Values from experiment

In the laboratory, SiC (6H) shows an electron mobility of 480 cm²/(V s).
According to lab measurements, ZnO (Hall, 580 K) has an electron mobility of 60 cm²/(V s).
According to lab measurements, Si (approximate, 298 K) has an electron mobility of 1600 cm²/(V s).
According to lab measurements, GaN (film, 1e+20 carriers per cm³, Si-implanted, annealed at 1250 C, approximate value, donor level order of magnitude only, Hall) has an electron mobility of 100 cm²/(V s).
In the laboratory, Si (P-implanted n-type layer, depth-integrated, peak P 5.9e19 cm-3, rapid annealed, Hall) shows an electron mobility of 90 cm²/(V s).
According to lab measurements, ZnO (P63mc, film, 4e+20 carriers per cm³, wurtzite, n-type, Al-doped polycrystalline film, annealed in pure O2 at 300 C, Hall) has an electron mobility of 0.407 cm²/(V s).
In the laboratory, GaAs (film, 1.4e+15 carriers per cm³, n-type, vapor phase epitaxial, Hall, 300 K) shows an electron mobility of 6240 cm²/(V s).
According to lab measurements, GaSb (F-43m, sphalerite, 298 K) has an electron mobility of 3000 cm²/(V s).
According to lab measurements, GaSb (film, 1.2e+16 carriers per cm³, n-type, Te-doped, Hall, 298 K) has an electron mobility of 7600 cm²/(V s).
According to lab measurements, HgS (hexagonal, 300 K) has an electron mobility of 11 cm²/(V s).
In the laboratory, C (diamond, bulk, 300 K) shows an electron mobility of 1800 cm²/(V s).
According to lab measurements, Al0.48In0.52As has an electron mobility of 800 cm²/(V s).